Laboratory data

compound & method & refractive index \\
\hline
KAlSi3O8 (at 589 nm, orthoclase, least principal value, 298 K) & experiment & 1.518 \\
NaBePO4 (P21/c, at 535 nm, beryllonite, Tl line, least principal value) & experiment & 1.5544 \\
Se (at 10600 nm, trigonal, along c, 296 K) & experiment & 3.41 \\
MnAl2Si2O6(OH)4 (at 589 nm, carpholite, greatest principal value) & experiment & 1.64 \\
KMgCl3(H2O)6 (Pnna, at 589 nm, carnallite, least principal value) & experiment & 1.466 \\
SiO2 (amorphous, at 100 nm, fused silica) & experiment & 1.49 \\
BaCl2 (at 589 nm, monoclinic, middle principal value, 298 K) & experiment & 1.7367 \\
Fe2O3 (at 589 nm, hexagonal, middle principal value) & experiment & 3.22 \\
Ba0.65Sr0.35TiO3 (film, at 550 nm, laser-deposited on MgO (001) at 840 C, reduced packing density) & experiment & 2.24 \\
Na0.87Ca0.13Al1.13Si2.87O8 (at 589 nm, plagioclase (oligoclase-albite), natural, An13, greatest principal value) & experiment & 1.5431 \\
Ca10(OH)2(SiO4)3(SO4)3 (at 589 nm, apatite, along c) & experiment & 1.65 \\
Ca6Si3O11(OH)2 (P-1, at 589 nm, dellaite, sample with 2V = 65 deg, middle principal value) & experiment & 1.657 \\
Mg2FeAl2(SiO4)3 (Ia-3d, at 589 nm, garnet (rhodolite), natural gem, approximate composition) & experiment & 1.76 \\
PbTe (film, infrared, 3.5-40 um region) & experiment & 5.5 \\
GaSb (F-43m, zincblende, at photon energy near the band gap, 300 K) & experiment & 3.82 \\
NaCaAlF6(H2O) (at 589 nm, pachnolite, middle principal value) & experiment & 1.413 \\
Al2O3 (at 458 nm, sapphire) & experiment & 1.774 \\
LaF3 (film, at 550 nm, evaporated layer) & experiment & 1.6 \\
H2Ca4Mg(AsO4)4(H2O)12 (at 589 nm, picropharmacolite, greatest principal value) & experiment & 1.578 \\
HIO3 (at 650 nm, α, greatest principal value) & experiment & 1.9812 \\
SiO2 (amorphous, at 589 nm, fused quartz) & experiment & 1.45 \\
NaOCN (at 589 nm, higher of two principal indices) & experiment & 1.627 \\
SiC (P63mc, at 4000 nm, 6H, in the basal plane, 298 K) & experiment & 2.516 \\
Ge (at 10600 nm) & experiment & 4.02 \\